Measured properties

compound, source, monoclinic angle β [°]
"Ag3Pb2Sb3S8 (diaphorite, monoclinic, alternative axis setting)", lab-measured, 117
Fe5C2, lab-measured, 98